Values from experiment

Experiment gives Sn3O4 (powder, triclinic, 3d5/2, overall peak, C 1s at 284.8 eV, for Sn) a core-level binding energy of 486.4 eV.

Experiment gives Al2O3 (amorphous, film, 2p, for Al) a core-level binding energy of 74.4 eV.

Experiments find that Tl2Ba2Ca2Cu3O10 (Tl-2223, O 1s, lattice oxygen, scraped in situ, for O) has a core-level binding energy of 528.8 eV.

Experiments find that As (M4,5 (3d), for As) has a core-level binding energy of 41 eV.

Experiments find that Na2Al2O4 (2p, C 1s at 284.8 eV, for Al) has a core-level binding energy of 73.4 eV.

Experiment gives In2O3 (1s, C 1s = 284.6 eV reference, for O) a core-level binding energy of 530.1 eV.

Experiments find that PdBr2 (3d5/2, for Pd) has a core-level binding energy of 337.7 eV.

Experiment gives TiO2 (Ti 2p3/2, for Ti) a core-level binding energy of 457.7 eV.

Experiment gives SnCl2 (Sn 3d5/2, referenced to Au 4f5/2 at 87.0 eV, for Sn) a core-level binding energy of 485.8 eV.

Experiments find that Co (3p, for Co) has a core-level binding energy of 58.8 eV.

Experiments find that CuSO4(H2O)5 (2p3/2, for Cu) has a core-level binding energy of 934.5 eV.

Experiment gives Hf (4f5/2, for Hf) a core-level binding energy of 15.9 eV.

Experiments find that Li2WO4 (4f7/2, for W) has a core-level binding energy of 35.7 eV.

Experiments find that Cu2O (Cu 2p3/2, for Cu) has a core-level binding energy of 932.4 eV.

Experiments find that Cu (3p3/2, median of many spectrometers, for Cu) has a core-level binding energy of 75.1 eV.

Experiment gives Ba (3p3/2, for Ba) a core-level binding energy of 1063 eV.

Experiments find that Mg3(VO4)2 (powder, V 2p3/2, for V) has a core-level binding energy of 517.3 eV.

Experiment gives Al2O3 (amorphous, film, Al 2p, for Al) a core-level binding energy of 74.4 eV.

Experiment gives GeO2 (3d, for Ge) a core-level binding energy of 32.5 eV.

Experiment gives InBr3 (3d, for Br) a core-level binding energy of 71.5 eV.

Experiment gives MoS2 (monolayer, 3d, P-doped, for Mo) a core-level binding energy of 229.1 eV.

Experiments find that Ga (3d, unresolved doublet, for Ga) has a core-level binding energy of 18.7 eV.

Experiments find that Gd (4s1/2, for Gd) has a core-level binding energy of 383 eV.

Experiment gives Hf (4s, for Hf) a core-level binding energy of 538 eV.